Values from experiment

Experiment gives KCl (Fm-3m, NaCl type, adiabatic, 298 K) an elastic constant C44 of 6.3 GPa.

Experiments find that Nb0.484Mo0.516 (Im-3m, bcc, 300 K) has an elastic constant C44 of 63 GPa.

Experiments find that Fe (bcc, 250 K) has an elastic constant C44 of 116 GPa.

Experiments find that YbP (Fm-3m, NaCl structure) has an elastic constant C44 of 62 GPa.

Experiments find that TaC has an elastic constant C44 of 190 GPa.

Experiments find that KI (Fm-3m, NaCl type, adiabatic, 298 K) has an elastic constant C44 of 3.7 GPa.

Experiment gives V (298 K) an elastic constant C44 of 43 GPa.

Experiments find that SiO2 (Fd-3, dodecasil-3C) has an elastic constant C44 of 24 GPa.